Reported measurements

| composition | magnetic order, lab-measured |
|---|---|
| Tl0.5Pb0.5Sr2YCu2O7 (1212) | antiferromagnetic |
| Cr2S3 (rhombohedral, noncollinear at lowest temperatures) | ferrimagnetic |
| Fe2O3 (R-3c, hematite, below the Morin transition; weakly ferromagnetic at room temperature) | antiferromagnetic |
| Fe2Hf (mixture of C14 and C15) | ferromagnetic |